Measured properties

| compound | optical gap [eV], lab-measured |
|---|---|
| MoSe2 (monolayer, direct) | 1.58 |
| ZnO (film, direct, F-doped, sample ZnO:F(1.0), Burstein-Moss shifted, transmittance) | 3.4 |
| SnO2 (P42/mnm, rutile, direct, E parallel to c, along c, 298 K) | 3.77 |
| HfO2 (film, approximate, sputtered and thermally oxidised, ellipsometry) | 5.2 |
| TiO2 (I41/amd, film, anatase, two layers, 95 nm, annealed at 500 C, 42% porosity, Tauc plot) | 3.64 |
| CdTe (film, absorption edge, evaporated, substrate at 20 C, optical absorption) | 1.4 |
| NiO (mostly optical values, may exceed electronic gap) | 4.2 |
| PbSe (edge taken at absorption coefficient about 100 cm-1, low resolution, optical transmission, 298 K) | 0.26 |